composition	defect level above the valence band (measured) [eV]
La2CuO4 (acceptor, thermal activation energy, lightly oxygen-doped, for excess O)	0.035